Reported measurements

Q: What optical gap has been measured for ZrO2 (crystalline oxide formed at 400 C)?
A: 4.77 eV.

Task: give the experimental result for CuCrO2 (film, delafossite, direct, approximate).
Answer: optical gap 3.1 eV

Task: give the experimental result for CuGaS2 (300 K).
Answer: optical gap 2.43 eV

Q: What optical gap has been measured for ZnSe (film, SILAR-grown nanocrystalline film, Zn/Se 52/48)?
A: 2.8 eV.

Task: give the experimental result for CdO (film, 1 M% Mn-doped, SILAR-grown).
Answer: optical gap 2.29 eV

Q: What optical gap has been measured for NaNO2 (ferroelectric, 293 K)?
A: 3.14 eV.

Q: What optical gap has been measured for CuCNS (β, p-type, excess CNS, diffuse reflectance)?
A: 3.6 eV.

Task: give the experimental result for Cs2AgSbBr6 (film, double perovskite, analysed assuming indirect gap; gap type not determined, UV-visible spectroscopy).
Answer: optical gap 1.89 eV

Task: give the experimental result for Bi2Te3 (R-3m, tetradymite type, optical).
Answer: optical gap 0.15 eV

Q: What optical gap has been measured for In2Se3 (film, hexagonal γ, UV-vis spectroscopy)?
A: 1.78 eV.

Q: What optical gap has been measured for BaTiO3 (bulk material)?
A: 3.2 eV.

Q: What optical gap has been measured for Al2O3 (absorption edge, 298 K)?
A: 8.8 eV.